Laboratory data

composition, source, bond length [Å]
"Fe2Mo6S8 (P-1, triclinic, Fe pair on site 1, for Fe-Fe, 298 K)", measured, 2.51
"Pb2O3 (monoclinic, Pb(II)-O, shortest of six, for Pb-O)", measured, 2.31
"CaSO4(H2O)2 (water H1, for O-H)", measured, 1
"Mg2SiO4 (Pnma, forsterite, Mg(2)-O(1) bond, for Mg-O, 298 K)", measured, 2.177
"TaS3 (P21/m, monoclinic, shortest anion-anion pair, for S-S)", measured, 2.068
"NdBa2Cu3O6.85 (Pmmm, orthorhombic, Ba-O(5), O site mostly vacant, for Ba-O)", measured, 2.921
"In (I4/mmm, A6, for In-In, 298 K)", measured, 3.251
"NiSO4(H2O)6 (P41212, α, to water molecules I and II, for Ni-O)", measured, 2.04